Laboratory data

composition, source, elastic constant C12 [GPa]
CdS, measured, 53.2
"V2O3 (trigonal, 293 K)", measured, 71
SiO2 (α-quartz), measured, 6.9
"SiO2 (α, 298 K)", measured, 6.7
"RbI (cubic, 300 K)", measured, 3.82
CdIn2S4 (300 K), measured, 24.6
"CaMgSiO4 (monticellite (olivine), 298 K)", measured, 59
"MnO (Fm-3m, rocksalt, 298 K)", measured, 120
"Ag (adiabatic, 293 K)", measured, 93.67
NaCl, measured, 11.5
"Ar (fcc, 10 K)", measured, 2.39